Reported measurements

compound & method & thermal conductivity [W/(m K)] \\
\hline
CaO (ceramic, 5-10% porosity, 373 K) & experiment & 13.8 \\
HfC (cubic face-centered) & experiment & 29 \\
KCl (cubic, 500 K) & experiment & 3.8 \\
TiO2 (polycrystal, listed density 4157 kg/m3, 300 K) & experiment & 8.4 \\
(GeTe)0.95(Bi2Te3)0.05 (p-type, 573 K) & experiment & 2 \\
Y2SiO5 (C2/c, monoclinic C2/c, undoped, 303 K) & experiment & 4.4 \\
HfN (Fm-3m, NaCl type) & experiment & 19 \\
MgO (1273 K) & experiment & 7.11 \\